Measured properties

| formula | activation energy of diffusion [kJ/mol], experimental |
|---|---|
| Fe (Im-3m, α, self-diffusion, for Fe) | 291 |
| Ca2MgSi2O7 (åkermanite, in N2, for Ca, along c, 1373 to 1573 K) | 410 |
| Fe (austenite (γ), for Ti) | 251.2 |
| Y (polycrystal, α, for Fe, 1173 to 1603 K) | 85 |
| Ca5(PO4)3F (fluorapatite, hydrothermal, 100 MPa H2O, for O, along c, 823 to 1473 K) | 205 |
| Pr7O12 (for O, 1008 to 1138 K) | 77.04 |
| Si (polycrystal, substitutional dopant, for P) | 356.2 |
| Al (for Co, 602 to 897 K) | 168 |
| Fe (γ, interstitial, for H) | 38.5 |
| Fe (γ, for Mo) | 247 |
| Cu (self-diffusion, for Cu) | 197 |
| Cd (P63/mmc, hcp, self-diffusion, for Cd, along c) | 78.1 |
| ZnO (for Cu, 1373 to 1523 K) | 463.5 |
| SiC (self-diffusion, for Si) | 697 |
| V (Im-3m, bcc, for O) | 121.3 |
| Pu (ε (bcc), for Pu) | 65.7 |